Laboratory data

TlMnF4 (medium equatorial bond, for Mn-F) by measurement -> bond length 1.86 Å
KNa3Al4Si4O16 (P63, nepheline, mean of T3 tetrahedron, for Si-O) by measurement -> bond length 1.616 Å
Ba2BiSbO6 (ordered perovskite, for Sb-O) by measurement -> bond length 2 Å
SrF(HF2) (F...F distance across hydrogen bond in HF2 ion, for F-F) by measurement -> bond length 2.269 Å
SiO2 (P3121, α-quartz, for Si-O) by measurement -> bond length 1.61 Å
EuGe2 (average distance, for Ge-Ge) by measurement -> bond length 2.564 Å
Ta (bcc, for Ta-Ta) by measurement -> bond length 2.86 Å
Sb5O7I (shortest Sb(III)-O distance, for Sb-O) by measurement -> bond length 1.935 Å
LiNiO2 (R-3m, α-NaFeO2 type, four short bonds of locally distorted NiO6 octahedron, for Ni-O) by measurement -> bond length 1.91 Å
Sn2F3BF4 (Sn1 site, shortest of three bonds, for Sn-F) by measurement -> bond length 2.08 Å
GdB6 (Pm-3m, CaB6 type, within B6 octahedron, for B-B) by measurement -> bond length 1.705 Å
PrBa2Cu3O7 (Pmmm, orthorhombic, rare earth to O(3) bond, for Pr-O) by measurement -> bond length 2.465 Å